Laboratory data

| compound | standard entropy [J/(mol K)], experimental |
|---|---|
| LuF3 (orthorhombic, 298.15 K) | 94.83 |
| ZnI2 (tetragonal) | 157 |
| Cd (P63/mmc, hcp, 298.15 K) | 51.76 |
| Fe3O4 (Fd-3m, magnetite, 298 K) | 146.9 |
| MnS (298 K) | 78 |
| B2O3 (298 K) | 54 |
| BeAl2O4 | 66.27 |
| HgS (298 K) | 82.4 |
| Na2S2O3 (P21/c, 298 K) | 146 |
| LiNO3(H2O)3 (298 K) | 223.4 |
| CuAsSe2 (298 K) | 156 |
| NaF (298 K) | 50.2 |
| CdCO3 (otavite, 298.15 K) | 103.9 |
| CaTiO3 (orthorhombic perovskite, 298 K) | 93.64 |
| HfBr4 (cubic, 298 K) | 240.6 |
| HBO2 (monoclinic) | 37.66 |
| CaSO4 (orthorhombic) | 107 |
| MnSn2 (tetragonal, 298 K) | 130.9 |
| MnF2 (P42/mnm, rutile, 298 K) | 93.09 |
| Na (Im-3m, bcc, 298.15 K) | 51.46 |
| Ti (from free-energy function at 298.15 K, 298.15 K) | 30.5 |
| As2Se3 (298 K) | 194.6 |
| USn3 (298 K) | 201.5 |
| CdBr2 (298 K) | 134 |